Experimental results

| composition | unit cell, measured |
|---|---|
| Cd(OH)2 (hP3) | a = 3.5 Å |
| Sr0.94Al1.2Eu0.06Si2.8O1.2N4.8 (orthorhombic) | a = 5.81 Å, b = 37.76 Å, c = 9.59 Å |
| TlO1.53 (Ia-3, cubic, D5_3 type) | a = 10.54 Å |
| SrBi2Nb2O9 (powder) | a = 5.52 Å, b = 5.51 Å, c = 25.1 Å |
| Ti (hcp) | a = 2.95 Å |
| CuCrO2 (powder, mcconnellite, electric kiln fired) | a = 2.97 Å, c = 17 Å |
| Ni50Mn25Ga20Fe5 (polycrystal, 7M martensite, as-spun fibre, nominal composition, coexisting with austenite, 298 K) | a = 6.12 Å, b = 5.8 Å, c = 5.55 Å |
| La0.8Ce0.2Ni3.55Co0.75Mn0.4Al0.3 | a = 5.04 Å, c = 4.04 Å |
| Cu2ZnSnSe4 (tetragonal) | a = 5.69 Å, c = 11.33 Å |
| Ca2Al3Si4 (prepared under high pressure) | a = 5.88 Å, b = 14.97 Å, c = 7.8 Å |
| RbSc(SO4)2 (P321, hexagonal) | a = 5.05 Å |
| NH4Br (CsCl type, 299 K) | a = 4.06 Å |